Measured properties

| formula | quadrupole splitting [mm/s], measured |
|---|---|
| Al2Te3O9 (for Te, 80 K) | 6.7 |